Values from experiment

PbSiO3 (Pc, at 589 nm, alamosite, least principal value) | experimental | refractive index 1.947
CuUO4(H2O)2 (P-1, at 589 nm, vandenbrandeite, greatest principal value) | experimental | refractive index 1.8
LiCl (at 750 nm, cubic) | experimental | refractive index 1.66
AlN (film, at 633 nm, sputtered) | experimental | refractive index 1.9
Na0.75Al0.75Si2.25O6(H2O) (at 589 nm, analcime, synthetic, mean index) | experimental | refractive index 1.482
K3Na(UO2)(CO3)3(H2O) (P-62c, at 589 nm, grimselite, in the basal plane) | experimental | refractive index 1.601
Mg5Ca(CO3)(PO4)3(OH) (P-1, at 589 nm, heneuite, least principal value) | experimental | refractive index 1.586
NaNO3 (at 589 nm, trigonal, in the basal plane) | experimental | refractive index 1.585
BeAlSiO4(OH) (at 589 nm, euclase, least principal value) | experimental | refractive index 1.653
K2SO4 (at 589 nm) | experimental | refractive index 1.495
TiO2 (P42/mnm, at 1529.6 nm, rutile, in the basal plane) | experimental | refractive index 2.451
CaTiSiO5 (at 535 nm, titanite, greatest principal value) | experimental | refractive index 2.0639
BP (at 496 nm, 298 K) | experimental | refractive index 3.3
BeAlSiO4(OH) (at 589 nm, euclase, least principal value) | experimental | refractive index 1.65
K2FeCl4(H2O)2 (at 589 nm, douglasite, least principal value) | experimental | refractive index 1.488
Na2Fe(CN)5NO(H2O)2 (at 589 nm, orthorhombic, least principal value) | experimental | refractive index 1.56
SrMoO4 (at 589 nm, greatest principal value) | experimental | refractive index 1.926
MgF2 (P42/mnm, at 589 nm, sellaite, greatest principal value) | experimental | refractive index 1.39
NaCl (at 10600 nm, halite) | experimental | refractive index 1.49
CaF2 (ceramic, sintered infrared optical material) | experimental | refractive index 1.39
CuB(OH)4Cl (at 589 nm, bandylite, along c) | experimental | refractive index 1.641
TiO2 (film, at 550 nm, substrate at 533 K) | experimental | refractive index 2.55
Sb2S3 (film, at 589 nm) | experimental | refractive index 2.8
Mg4Al2(OH)12CO3(H2O)3 (at 589 nm, middle principal value) | experimental | refractive index 1.533